Measured properties

Nb3Ge (β, incongruent, peritectic) was studied experimentally, and its melting point equals 1970 °C. As measured, YN is found to have a melting point of 2670 °C. CaHfO3 (orthorhombic) was studied experimentally, and its melting point equals 2470 °C. As measured, (SiH3)2O is found to have a melting point of -144.2 °C. Na2Ca8Al6O18 (incongruent, to CaO and liquid) was studied experimentally, and its melting point equals 1508 °C. S (γ, monoclinic) was studied experimentally, and its melting point equals 106.8 °C. Cu2ZnSnSe4 (incongruent, peritectic formation) was studied experimentally, and its melting point equals 796 °C. GdB6 was studied experimentally, and its melting point equals 2510 °C. As measured, Br2 (solid) is found to have a melting point of -7.08 °C. As measured, Al2O3 (R-3c, corundum (ruby), Cr-doped (ruby)) is found to have a melting point of 2040 °C. As measured, Re2O7 is found to have a melting point of 296 °C. As measured, LuCl3 (monoclinic) is found to have a melting point of 892 °C. Tb2O3 was studied experimentally, and its melting point equals 2292 °C. Cu (99.95% purity, solidus equals liquidus) was studied experimentally, and its melting point equals 1083 °C. As measured, Zn (IPTS-68 scale) is found to have a melting point of 419.58 °C. As measured, MoBe12 is found to have a melting point of 1650 °C.